Laboratory data

Na6Si2Te6 (monoclinic) was studied experimentally, and its monoclinic angle β equals 119.71 °.
(NH4)2Cu(SO4)2(H2O)6 (Tutton salt) was studied experimentally, and its monoclinic angle β equals 106 °.
As measured, Sn2P2S6 (monoclinic, first modification) is found to have a monoclinic angle β of 91.15 °.
As measured, Mn5(AsO3OH)2(AsO4)2(H2O)4 (villyaellenite) is found to have a monoclinic angle β of 96.24 °.
As measured, Al13Co4 (M-Al13Co4 (monoclinic)) is found to have a monoclinic angle β of 107.84 °.
Pr2WO6 was studied experimentally, and its monoclinic angle β equals 110.82 °.
NaAl3(PO4)2(OH)4 (brazilianite) was studied experimentally, and its monoclinic angle β equals 97.3 °.
As measured, Zn2V2O7 (powder, α) is found to have a monoclinic angle β of 111.35 °.
As measured, PbGeS3 (monoclinic) is found to have a monoclinic angle β of 105.7 °.
In4.64Ho3.36S12 (In5Tb3S12 type) was studied experimentally, and its monoclinic angle β equals 96.421 °.
As measured, InAs2S3Se is found to have a monoclinic angle β of 107.6 °.
As measured, Ca3Al2P4 (monoclinic, 200 K) is found to have a monoclinic angle β of 90.454 °.